Experimental results

By experiment, one obtains for Cd (for Cd) a diffusion prefactor D0 of 0.05 cm²/s.

Measurements on Cu (Fm-3m, fcc, for Zn) yield a diffusion prefactor D0 of 0.24 cm²/s.